Laboratory data

formula	defect level below the conduction band (experimental) [kcal/mol]
CdS (donor, for excess Cd)	0.7